## MgAl2O4 (Fd-3m, polycrystal, spinel)
Measured results
transverse speed of sound: 5540 m/s

## Fe (Armco iron, 298 K)
Measured results
transverse speed of sound: 3240 m/s